CrSBr (monolayer, exfoliated monolayer) by measurement -> magnetic order ferromagnetic
Y2Co14BH2.3 by measurement -> magnetic order ferromagnetic
AuMn (Pm-3m, CsCl type) by measurement -> magnetic order antiferromagnetic
Cr0.9513Fe0.0433Mn0.0054 (bcc) by measurement -> magnetic order antiferromagnetic
Fe0.75Pt0.25 (cubic) by measurement -> magnetic order ferromagnetic
Fe1.3Ti0.7O3 (R-3, polycrystal, ilmenite, 298 K) by measurement -> magnetic order ferrimagnetic
Ca1.94Sr0.06RuO4 (Pbca, S-Pbca) by measurement -> magnetic order antiferromagnetic
CaMn2O4 (marokite) by measurement -> magnetic order antiferromagnetic